Reported measurements

| formula | microindentation hardness [kgf/mm²], measured |
|---|---|
| ZnSe | 137 |
| Al (film, deposited at 200 °C, 298 K) | 200 |
| B (R-3m, β, 50 g load) | 3420 |
| TaSi2 (hexagonal) | 1407 |
| ZnSnAs2 | 455 |
| CrB2 (P6/mmm, C32, hexagonal, 50 g load) | 2250 |
| B4C (293 K) | 3700 |
| Cr2N (hexagonal) | 1200 |
| Al (film, deposited at 300 °C, 298 K) | 160 |
| WC (hexagonal) | 1780 |
| TaC0.85 (γ) | 1446 |
| TaC (face-centred cubic) | 1800 |
| WC (P-6m2, WC type) | 1780 |
| HfSi2 | 930 |
| PrB6 (load 100 g) | 2470 |
| VC0.87 (load 50 g) | 2480 |